Reported measurements

compound	bond length (measured) [Å]
NH4ReO1.5F3(H2O) (Fm-3m, cubic, for Re-O)	1.8
CuBiS2 (Pnma, emplectite, shortest, for Cu-S)	2.3